Values from experiment

composition	Curie temperature (lab-measured) [K]
Au0.83Fe0.17 (approximate)	148
Gd6Mn23	469
Cr0.25Co0.75S2	335
Nd3S4	45.6